- GaSb (heavy holes, 300 K): hole mass (measured) 0.283 m_e
- GaAs (low temperature, heavy holes): hole mass (measured) 0.51 m_e